Values from experiment

As measured, AgI (F-43m, sphalerite, 288 to 324 K) is found to have a linear thermal expansion coefficient of -4.1 10⁻⁶/K.